Reported measurements

| compound | elastic constant C66 [GPa], experimental |
|---|---|
| ZrSiO4 (zircon) | 48.5 |
| BaMgF4 (293 K) | 24.7 |
| Hf (73 K) | 57.2 |
| MgSiO3 (enstatite, 298 K) | 82 |
| Fe2SiO4 (550 K) | 52.9 |
| In (tetragonal) | 12 |
| Li2B4O7 | 46.7 |
| Sn (tetragonal, adiabatic, 378 K) | 21.8 |
| TiO2 (P42/mnm, rutile) | 189.4 |
| Co (P63/mmc, hcp, 523 K) | 64.5 |
| Sn (I41/amd, β (body-centered tetragonal)) | 23.9 |
| KH2PO4 (tetragonal) | 6.18 |